{"formula": "(La0.9Sr0.1)2CuO4 (oxygen-deficient, O4-d, 303 to 773 K)", "source": "experimental", "linear thermal expansion coefficient [10⁻⁶/K]": 14.4}
{"formula": "Ti (polycrystal, hcp, 150 K)", "source": "experimental", "linear thermal expansion coefficient [10⁻⁶/K]": 6.92}
{"formula": "Mg (900 K)", "source": "experimental", "linear thermal expansion coefficient [10⁻⁶/K]": 37.6}
{"formula": "Be13U (900 K)", "source": "experimental", "linear thermal expansion coefficient [10⁻⁶/K]": 17.7}
{"formula": "Sm0.5Sr0.5CoO3 (oxygen content 3-delta)", "source": "experimental", "linear thermal expansion coefficient [10⁻⁶/K]": 22.8}
{"formula": "LiAlSi2O6 (C2/c, spodumene, along a*, 297 to 1033 K)", "source": "experimental", "linear thermal expansion coefficient [10⁻⁶/K]": 6}
{"formula": "Si3N4 (ceramic, hot-pressed with MgO additive)", "source": "experimental", "linear thermal expansion coefficient [10⁻⁶/K]": 3}
{"formula": "WSi2 (I4/mmm, tetragonal, MoSi2 type, 273 to 1273 K)", "source": "experimental", "linear thermal expansion coefficient [10⁻⁶/K]": 8.21}